Another example is magnesium silicon diphosphide, with a band gap of 2.03 eV.

Ba2In2Si3O10S is a wide-gap material whose band gap is 4.64 eV.

The conduction band of B6Si lies about 0.5 eV above its valence band.

Pentamolybdenum trisilicide (Mo5Si3) has a band gap of 0 eV. It is a metal.

Gadolinium disilicide (GdSi2) is a metal, with no band gap.

Ditantalum silicide (Ta2Si) has no band gap: it is a metal.